Laboratory data

Q: What monoclinic angle β has been measured for O2 (α-O, monoclinic angle, printed as gamma)?
A: 132.53 °.

Q: What monoclinic angle β has been measured for Na2Fe5Si8O22(OH)2 (riebeckite)?
A: 103.68 °.

Task: give the experimental result for SiO2 (coesite, B,Al-doped, about 40 ppmw B and 140 ppmw Al, 298 K).
Answer: monoclinic angle β 120.37 °

Q: What monoclinic angle β has been measured for LuP5O14 (type II)?
A: 91.24 °.

Q: What monoclinic angle β has been measured for Ba2CdMgAl2F14 (BaMnGaF7 type)?
A: 91.46 °.

Q: What monoclinic angle β has been measured for NbSe3?
A: 109 °.

Q: What monoclinic angle β has been measured for Mo2As3 (mC20)?
A: 136.74 °.

Q: What monoclinic angle β has been measured for Cu3(CO3)2(OH)2 (azurite)?
A: 87.6 °.

Q: What monoclinic angle β has been measured for FeAl2(PO4)2(OH)2 (scorzalite)?
A: 120.58 °.

Q: What monoclinic angle β has been measured for RbCrCl3 (β, monoclinic, 295 K)?
A: 93.34 °.

Task: give the experimental result for Ag2CO3 (monoclinic).
Answer: monoclinic angle β 92.7 °

Q: What monoclinic angle β has been measured for FeSiO3 (clinoferrosilite, monoclinic)?
A: 108.43 °.